{"formula": "Sn2S3 (ottemannite)", "source": "measured", "unit cell": "a = 8.79 Å, b = 14.02 Å, c = 3.74 Å"}
{"formula": "Ni2PSn (T5, Ni2PSn type)", "source": "measured", "unit cell": "c = 5.084 Å"}
{"formula": "Sn (I41/amd, powder, β (white tin), 321.31 K)", "source": "measured", "unit cell": "a = 5.834 Å, c = 3.184 Å"}
{"formula": "Li2MnO3 (powder, monoclinic C/2m)", "source": "measured", "unit cell": "a = 4.932 Å, b = 8.537 Å, c = 5.03 Å"}
{"formula": "Ba2YCu3O6.07 (P4/mmm, tetragonal, 298 K)", "source": "measured", "unit cell": "a = 3.857 Å, c = 11.819 Å"}
{"formula": "Li2SnO3 (β)", "source": "measured", "unit cell": "a = 5.295 Å, b = 9.184 Å, c = 10.032 Å"}
{"formula": "K0.8Mg0.7Fe1.4Si3.6Al0.4O10(OH)2 (celadonite)", "source": "measured", "unit cell": "a = 5.21 Å, b = 9.02 Å, c = 10.27 Å"}
{"formula": "Al70Co15Ni10Tb5 (pentagonal quasicrystal, period along the fivefold axis, rapidly solidified)", "source": "measured", "unit cell": "c = 4 Å"}
{"formula": "Mg0.8Cd0.2Fe2O4 (Fd-3m, ceramic, spinel, sintered with 2.5 wt% Bi2O3 aid)", "source": "measured", "unit cell": "a = 8.453 Å"}
{"formula": "ThMn2Ge2 (I4/mmm, ThCu2Si2 type, 77 K)", "source": "measured", "unit cell": "a = 4.045 Å, c = 10.906 Å"}
{"formula": "PbI2 (CdI2 type)", "source": "measured", "unit cell": "a = 4.549 Å"}
{"formula": "K2SO4 (low-temperature orthorhombic, Pmcn setting, 293 K)", "source": "measured", "unit cell": "a = 5.763 Å, b = 10.071 Å, c = 7.476 Å"}
{"formula": "Al22Fe3Ti8 (Pm-3m)", "source": "measured", "unit cell": "a = 3.944 Å"}
{"formula": "Ag2Ga2SiS6 (α, tetragonal)", "source": "measured", "unit cell": "a = 5.716 Å, c = 9.802 Å"}
{"formula": "Gd(Al0.7Co0.3)2 (P63/mmc, C14)", "source": "measured", "unit cell": "a = 5.487 Å, c = 8.678 Å"}
{"formula": "Ba3Co2Fe24O41", "source": "measured", "unit cell": "c = 52.3 Å"}